As measured, FeOOH (lepidocrocite (γ)) is found to have a formation enthalpy of -552 kJ/mol.
Zn3(PO4)2(H2O)4 (parahopeite, 298 K) was studied experimentally, and its formation enthalpy equals -4080 kJ/mol.